Reported measurements

| compound | reflectance [%], measured |
|---|---|
| As4S (at 400 nm, duranusite, R1, lower of two polarisations) | 39 |
| Ta (at 2000 nm, polished, near-normal incidence) | 90.5 |
| Cu (film, at 1500 nm, freshly evaporated mirror coating, normal incidence) | 98.5 |
| CuFe2S3 (at 546 nm, cubanite, approximate, in air, maximum over crystal orientations) | 40 |
| TiN0.2C0.8 (at 450 nm) | 42.5 |
| Au (at 750 nm) | 97 |
| PbCl2 (at 94000 nm, residual-ray band) | 71.4 |
| Cu4Fe5S8 (at 580 nm, haycockite, R1, polished section) | 36.6 |
| Pb14Ag5Sb21S48 (P21/c, at 640 nm, fizélyite, R2, higher of two polarised reflectances) | 41.4 |
| Al (film, at 1500 nm, freshly evaporated) | 96.8 |
| Cu26Fe4Ge4S32 (at 400 nm, germanite, natural mineral, polished section) | 21.5 |
| Pt2FeNi (P4/mmm, at 540 nm, ferronickelplatinum) | 59 |